Reported measurements

composition & method & core-level binding energy [eV] \\
\hline
In2O3 (4d, for In) & experiment & 19 \\
PbO2 (film, Pb 4f5/2, Pb4+ component, electrodeposited undoped coating, for Pb) & experiment & 142.01 \\
Nd (4d5/2, for Nd) & experiment & 120.5 \\
K3AsO4 (3d, for As) & experiment & 45.2 \\
V (2s, for V) & experiment & 626.6 \\
La1.8Sr0.2CuO4 (2p3/2 main (well-screened) peak, approximate, for Cu, 300 K) & experiment & 933 \\
LiNi0.77Co0.1Mn0.1Cr0.03O2 (2p3/2, fitted Ni2+ component, C 1s = 284.6 eV, for Ni) & experiment & 853.6 \\
Sn (4d5/2, for Sn) & experiment & 24 \\
SrO (O 1s, for O) & experiment & 528.8 \\
FeO (Fe 2p1/2, component in corrosion layer on steel, for Fe) & experiment & 723 \\
La (4p1/2, for La) & experiment & 209 \\
Pd0.138Ag0.862 (3p1/2, for Ag) & experiment & 603.6 \\
ZrO2 (powder, tetragonal, Zr 3d5/2, for Zr) & experiment & 182.4 \\
CsI (4d3/2, for Cs) & experiment & 79.1 \\
InS (In photoelectron line, for In) & experiment & 444.3 \\
Mg3V2O8 (powder, orthorhombic, 1s, V-O component, for O) & experiment & 530.1 \\
CuInS2 (film, 3d5/2, etched film, for In) & experiment & 444.8 \\
SrF2 (powder, 1s; doped with 5 mol% Ce and 5 mol% Eu, nanocrystalline; C 1s at 284.8 eV, for F) & experiment & 684.7 \\
As (3d, for As) & experiment & 41.5 \\
SiO2 (1s, C 1s = 285.0 eV reference, for O) & experiment & 532.7 \\
V (2p3/2, metal, for V) & experiment & 513.1 \\
MoO3 (powder, 3d3/2, Au 4f7/2 at 84.0 eV, for Mo, 77 K) & experiment & 235 \\
WO3 (film, hexagonal, 1s, C 1s reference 284.6 eV, for O) & experiment & 530.68 \\
TiO2 (2p1/2, for Ti) & experiment & 464.3 \\
Mo (L3 (2p3/2), for Mo) & experiment & 2520.2 \\
Al ((111) face, 2p3/2, clean surface, for Al) & experiment & 72.5 \\
CuO (film, 2p3/2, surface layer, annealed at 573 K, for Cu) & experiment & 933.5 \\
SiC (P63mc, (0001) face, 6H, C 1s, bulk component, under few-layer graphene, relative to Fermi level, for C) & experiment & 283.7 \\
K2Ru(NO)Cl5 (3s, charging-corrected, relative to vacuum, for K) & experiment & 36.1 \\
Cu (M3 edge (3p3/2), for Cu) & experiment & 75.1 \\
Cu2ZnSnS4 (film, 2p1/2; electrodeposited and sulfurised, for Zn) & experiment & 1045.3 \\
Dy (4d, doublet unresolved, for Dy) & experiment & 153.6 \\